Laboratory data

| formula | Schottky barrier for electrons [eV], measured |
|---|---|
| GaAs (film, 1e+16 carriers per cm³, MOCVD-grown GaAs, metal deposited in UHV, with Sc) | 0.71 |
| ZnO ((0001) face, O-terminated, n-type, with Pt) | 0.93 |